{"formula": "Fe0.91C0.09 (martensite, Fe without nn or nnn C, for Fe, 77 K)", "source": "measured", "hyperfine field [kOe]": 350}